Measured properties

Si (substitutional, deep level, for Au) by measurement -> defect level above the valence band 0.35 eV
Si (bistable pair, first configuration, for Ni-Au pair) by measurement -> defect level above the valence band 0.35 eV
Zn0.82Mn0.18Se (acceptor, Ni2+ to Ni+ optical ionization, for Ni, 5 K) by measurement -> defect level above the valence band 1.8 eV
Si (labelled A (hole trap), implanted impurity, for Ir) by measurement -> defect level above the valence band 0.24 eV
Si (single acceptor, approximate, for Zn) by measurement -> defect level above the valence band 0.31 eV
Ge (donor, +/0, substitutional, for Au) by measurement -> defect level above the valence band 0.044 eV
GaAs (acceptor on Ga site, for Mg) by measurement -> defect level above the valence band 0.03 eV
SiC (P63mc, 6H, acceptor, optical ionisation, for Ga) by measurement -> defect level above the valence band 0.35 eV
Si (donor, for interstitial Fe) by measurement -> defect level above the valence band 0.4 eV
GaN (acceptor, one of five Zn levels, for Zn) by measurement -> defect level above the valence band 1 eV
SiC (P63mc, 6H, acceptor, isolated B, for B) by measurement -> defect level above the valence band 0.32 eV
GaAs (Cr2+/Cr3+ level, hole emission activation energy, semi-insulating Cr-doped substrate, for Cr) by measurement -> defect level above the valence band 0.78 eV